Values from experiment

composition & method & effective paramagnetic moment [μB] \\
\hline
MoCl5 (for Mo) & experiment & 1.64 \\